Measured properties

Bi1.5Pb0.5Sr2.5Y0.5Co2O9 (ceramic, oxygen-deficient, O9-delta, 600 K) | measured | thermal conductivity 0.8 W/(m K)
Yb0.2Y1.8O3 (ceramic, 298 K) | measured | thermal conductivity 6.12 W/(m K)
HfB2 (773 K) | measured | thermal conductivity 83 W/(m K)
MgO (ceramic, 298 K) | measured | thermal conductivity 41.87 W/(m K)
Hg (solid, in the basal plane, 196 K) | measured | thermal conductivity 26.4 W/(m K)
SiC | measured | thermal conductivity 155 W/(m K)
Tm (polycrystal, 80 K) | measured | thermal conductivity 13 W/(m K)
Cu (293 K) | measured | thermal conductivity 393.7 W/(m K)
W (2273 K) | measured | thermal conductivity 98 W/(m K)
Si3N4 (ceramic, hot-pressed) | measured | thermal conductivity 34.1 W/(m K)
Al2O3 (ceramic, α, sintered, 373 K) | measured | thermal conductivity 26 W/(m K)
Co (1200 K) | measured | thermal conductivity 50.906 W/(m K)
AgBr (cubic) | measured | thermal conductivity 0.586 W/(m K)
Cu (polycrystal, oxygen-free copper, 99.95% Cu) | measured | thermal conductivity 391 W/(m K)
BN (ceramic, perpendicular to grain, 298 K) | measured | thermal conductivity 28.4 W/(m K)
HgSe (F-43m, sphalerite, 300 K) | measured | thermal conductivity 1 W/(m K)
Al (fcc, 99.996% pure) | measured | thermal conductivity 222 W/(m K)
Ga (along b, 77 K) | measured | thermal conductivity 105 W/(m K)
PbSe (Fm-3m, clausthalite, 250 K) | measured | thermal conductivity 2 W/(m K)
NaCl (80 K) | measured | thermal conductivity 34 W/(m K)
SiC | measured | thermal conductivity 283 W/(m K)
ZrC (Fm-3m, NaCl type (B1), 873 K) | measured | thermal conductivity 33.5 W/(m K)
InAs (F-43m, sphalerite, 300 K) | measured | thermal conductivity 29 W/(m K)
CaSO4 (polycrystal, anhydrite, 298 K) | measured | thermal conductivity 4.76 W/(m K)